Some typical values of the band gap are 1.0 eV for VS4, 1.5 eV for Cu2FeSnS4, 3.4 eV for GeS2 and 1.92 eV for RbTaGeS5.